Values from experiment

Researchers measured SiS2 (Ibam, orthorhombic) and found that its melting point is 1090 °C.